[lab-measured] RbCl (intrinsic, vacancy contribution, for Rb): activation energy of ionic conduction = 1.92 eV
[lab-measured] Ag4I2WO4 (polycrystal, low-temperature region, pressed pellet, for Ag): activation energy of ionic conduction = 0.06 eV
[lab-measured] SiO2 (quartz, extrinsic, impurity ions (probably Na, K, Li), along c): activation energy of ionic conduction = 0.88 eV
[lab-measured] Al2O3 (R-3c, α (corundum), along c): activation energy of ionic conduction = 4.84 eV
[lab-measured] LiAl11O17 (P63/mmc, β-alumina, fully exchanged, anhydrous, nonstoichiometric, for Li): activation energy of ionic conduction = 0.29 eV
[lab-measured] Ce0.71Sm0.29O1.855 (Fm-3m, ceramic, fluorite, for O): activation energy of ionic conduction = 1.03 eV
[lab-measured] AgI (β, from fit of sigma, along a, 363 to 418 K): activation energy of ionic conduction = 0.93 eV
[lab-measured] (ZrO2)0.9(Nd2O3)0.1 (total conductivity in air, for O, 873 to 1423 K): activation energy of ionic conduction = 1.04 eV
[lab-measured] HUO2PO4(H2O)4 (for H, 275 to 320 K): activation energy of ionic conduction = 0.35 eV
[lab-measured] NaCo2As3O10 (for Na, 433 to 683 K): activation energy of ionic conduction = 0.48 eV
[lab-measured] Zr0.85Ca0.15O1.85 (cubic fluorite, extrinsic, intermediate temperatures, for O, 773 to 1673 K): activation energy of ionic conduction = 1.17 eV
[lab-measured] Li4B7O12Br (for Li): activation energy of ionic conduction = 0.52 eV
[lab-measured] Ag3SI (ß, for Ag): activation energy of ionic conduction = 0.21 eV
[lab-measured] KBiF4 (fluorite, for F): activation energy of ionic conduction = 0.38 eV
[lab-measured] (ZrO2)0.97(Y2O3)0.03 (for O, 1123 to 1273 K): activation energy of ionic conduction = 0.8 eV
[lab-measured] La0.4Pr0.4Sr0.2Ga0.8Mg0.2O2.8 (ceramic, cubic perovskite, from total electrical conductivity, for O): activation energy of ionic conduction = 0.91 eV
[lab-measured] Li3.25Ge0.25P0.75S4 (crystalline, for Li): activation energy of ionic conduction = 0.21 eV
[lab-measured] La2O3 (lowest temperature range, probably extrinsic, 773 to 973 K): activation energy of ionic conduction = 0.27 eV
[lab-measured] NH4Sn2F5 (KSn2F5 type, for F): activation energy of ionic conduction = 0.35 eV
[lab-measured] BaF2 (573 to 893 K): activation energy of ionic conduction = 1.49 eV
[lab-measured] Ag2S (α, for Ag): activation energy of ionic conduction = 0.05 eV
[lab-measured] CuTeBr (for Cu): activation energy of ionic conduction = 0.41 eV
[lab-measured] KI (723 to 923 K): activation energy of ionic conduction = 1.87 eV
[lab-measured] AgCl (498 to 673 K): activation energy of ionic conduction = 0.93 eV
[lab-measured] Li0.33La0.56TiO3 (perovskite, crystalline, for Li): activation energy of ionic conduction = 0.33 eV
[lab-measured] Ce0.8Sm0.12Ca0.08O1.86 (ceramic, total conductivity in air, oxygen content nominal, for O, 873 to 1173 K): activation energy of ionic conduction = 0.84 eV
[lab-measured] Li3N (bulk, for Li): activation energy of ionic conduction = 0.26 eV
[lab-measured] LiNbO3 (protonic, Li/Nb = 0.99, Mn-doped, for H): activation energy of ionic conduction = 1.05 eV
[lab-measured] Sr8LaNd(PO4)4(SiO4)2F2 (ceramic, apatite, total conductivity, from ln(sigma T), porous sintered pellet, for F, 673 to 1073 K): activation energy of ionic conduction = 1.1 eV
[lab-measured] Li2SO4 (polycrystal, β, for Li, 753 to 833 K): activation energy of ionic conduction = 1.98 eV
[lab-measured] LaF3 (high-temperature region, near 600 C, for F): activation energy of ionic conduction = 0.84 eV
[lab-measured] SiO2 (amorphous, film, drift mobility of mobile ions in thermal oxide, for K): activation energy of ionic conduction = 1.1 eV